Laboratory data

Measurements on FeAsS (P21/c, arsenopyrite) yield a Vickers hardness of 1100 kgf/mm². By experiment, one obtains for Tm (hcp, 10 kg load) a Vickers hardness of 48 kgf/mm². By experiment, one obtains for Ti (α, high purity, 99.98% Ti, 298 K) a Vickers hardness of 100 kgf/mm². Measurements on NiS (millerite, isotropic sections) yield a Vickers hardness of 236 kgf/mm². By experiment, one obtains for Re (P63/mmc, hcp (A3), annealed) a Vickers hardness of 200 kgf/mm². Measurements on ZnMn3O7(H2O)3 (chalcophanite, isotropic sections) yield a Vickers hardness of 133 kgf/mm². Measurements on Re (P63/mmc, hcp) yield a Vickers hardness of 150 kgf/mm². Measurements on Ni0.823W0.177 (film, nanocrystalline, 6.8 nm grains, as electrodeposited, 298 K) yield a Vickers hardness of 558 kgf/mm².